Measured properties

| composition | cohesive energy [kJ/mol], lab-measured |
|---|---|
| Os (atomisation enthalpy at 298.15 K, 298.15 K) | 791 |
| Tc (enthalpy of atomisation at 298.15 K, 298 K) | 661 |
| Re (hcp, heat of atomization at 298 K, 298 K) | 791 |
| Ni (atomisation enthalpy at 298 K, 298 K) | 429.7 |
| Ca (molar heat of atomization) | 178 |
| Rb (Im-3m, bcc, enthalpy of formation of monatomic gas) | 88 |
| Rb (atomisation enthalpy) | 81 |
| Cd (heat of sublimation) | 111.8 |
| Rb (enthalpy of atomization at 298 K, from standard state, 298 K) | 82 |
| S (atomisation enthalpy at 298 K, 298 K) | 277 |
| Cd (P63/mmc, hcp, atomisation energy) | 112 |
| Zr (298 K) | 611 |
| Ba (enthalpy of atomisation at 298 K, 298 K) | 176 |
| Na (sublimation enthalpy to monatomic gas at 298 K, 298 K) | 107.3 |
| Sn (enthalpy of atomisation at 298.15 K, 298.15 K) | 302.1 |
| W (bcc, standard enthalpy of atomization, 298 K) | 849 |